## Mg(OH)2 (P-3m1, at 589 nm, brucite, along c)
Measured results
refractive index: 1.581

## GaSb (F-43m, at 10600 nm, zincblende)
Measured results
refractive index: 3.8

## Al6Si2O13 (at 589 nm, 3/2 mullite, greatest principal value)
Measured results
refractive index: 1.654

## NH4Cl (at 589 nm, solid)
Measured results
refractive index: 1.6422

## ZrSiO4 (at 589 nm, beccarite (zircon variety), biaxial variety of zircon, middle principal value)
Measured results
refractive index: 1.9277

## CaMn3FeSi5O15 (P-1, at 589 nm, ferrorhodonite, natural sample, slightly off ideal composition, least principal value)
Measured results
refractive index: 1.731

## NaK3FeCl6 (R-3c, at 535 nm, rinneite, in the basal plane)
Measured results
refractive index: 1.593

## AgGaS2 (at 1500 nm, in the basal plane, 293 K)
Measured results
refractive index: 2.428

## ZnSe (at 10000 nm, cubic)
Measured results
refractive index: 2.4065

## ZnSe (at 1550 nm)
Measured results
refractive index: 2.46

## KCl (at 405 nm, 293 K)
Measured results
refractive index: 1.51

## ZnO (at 600 nm, hexagonal, 6mm, along c)
Measured results
refractive index: 2.015

## SiO2 (amorphous, at 587.6 nm, quartz glass)
Measured results
refractive index: 1.46

## AlN (film, at 280 nm, on sapphire, dislocation density 3.48e9 cm-2)
Measured results
refractive index: 2.21

## CaNd2(SiO4)2 (at 589 nm, middle principal value)
Measured results
refractive index: 1.903

## FeOOH (at 589 nm, goethite, greatest principal value)
Measured results
refractive index: 2.4